Laboratory data

## TiO2 (polycrystal, 800 K)
Measured results
thermal conductivity: 3.95 W/(m K)

## FeTiO3 (R-3, ilmenite, approximate)
Measured results
thermal conductivity: 2.8 W/(m K)

## Mg (473 K)
Measured results
thermal conductivity: 163 W/(m K)

## Se (along c, 77 K)
Measured results
thermal conductivity: 14 W/(m K)

## Ru (298 K)
Measured results
thermal conductivity: 112 W/(m K)

## SiO2 (amorphous, fused silica, 150 K)
Measured results
thermal conductivity: 1 W/(m K)

## Cu (1300 K)
Measured results
thermal conductivity: 333.04 W/(m K)

## Ru (along c, 100 K)
Measured results
thermal conductivity: 180 W/(m K)

## Ca (200 K)
Measured results
thermal conductivity: 215.57 W/(m K)

## ThO2 (ceramic, 0% porosity, 1073 K)
Measured results
thermal conductivity: 3.3 W/(m K)

## C (graphite, pyrolytic, along c, 1300 K)
Measured results
thermal conductivity: 1.9 W/(m K)

## SiC (195 K)
Measured results
thermal conductivity: 84.9 W/(m K)

## Pr (hcp, 300 K)
Measured results
thermal conductivity: 12.5 W/(m K)

## C (Fd-3m, film, diamond, PECVD diamond coating)
Measured results
thermal conductivity: 1100 W/(m K)

## LaCrO3 (ceramic, approximate typical value, dense, fine-grained, 298 K)
Measured results
thermal conductivity: 6 W/(m K)

## MgF2
Measured results
thermal conductivity: 16 W/(m K)